Reported measurements

composition, source, density [g/cm³]
Ce2O2S (293 K), lab-measured, 6
"KCNO (tetragonal, 298 K)", lab-measured, 2.05
"Hg (solid, solid at the melting point, 234.28 K)", lab-measured, 14.193
Al (99% pure), lab-measured, 2.7
LaCo5 (hexagonal), lab-measured, 8.03
"Ca3Al7.7Si3P4O23.5(OH)12.1F2(H2O)8 (krásnoite, trigonal)", lab-measured, 2.48
"I (orthorhombic, 293 K)", lab-measured, 4.94
"TcF6 (cubic, 298 K)", lab-measured, 3